| composition | density [g/cm³], measured |
|---|---|
| TbN (cubic, theoretical (fully dense) density) | 9.57 |
| NaAlSi2O6(H2O) (analcite, natural, near-ideal composition) | 2.252 |
| Ca0.5Al3(SO4)2(OH)6 (R-3m, huangite) | 2.8 |
| Fe0.93O (Fm-3m, wustite, NaCl type) | 5.658 |
| La (α, hexagonal) | 6.194 |
| La0.8Ca0.2Cr0.84Co0.1Fe0.06O3 (powder, orthorhombic perovskite, X-ray density) | 6.18 |
| Ge2Bi2Te5 (cubic, metastable phase, from X-ray cell, 293 K) | 6.96 |
| HgAl2S4 (tetragonal, chalcopyrite type) | 4.112 |
| Cu2O (Pn-3m, cuprite, 299 K) | 6.1047 |
| PbF2 (298 K) | 8.24 |
| Mg4Al4Si2O10(OH)8 (amesite, triclinic, iron-free variety) | 2.69 |
| HBO2 (P-43n, metaborite, calculated from X-ray cell) | 2.49 |
| (NPCl2)8 (monoclinic) | 1.99 |
| Fe3O4 (magnetite, specific gravity) | 5.2 |
| MgSiO3 (Pbcn, protoenstatite, 293 K) | 3.1 |
| Ga | 5.89 |